Experimental results

## Al2O3 (ceramic, sintered)
Lab-measured results
Young's modulus: 324 GPa

## C (graphite, whisker, along its axis, 298 K)
Lab-measured results
Young's modulus: 686 GPa

## Fe (mean value)
Lab-measured results
Young's modulus: 210 GPa

## B4C (1493 K)
Lab-measured results
Young's modulus: 260 GPa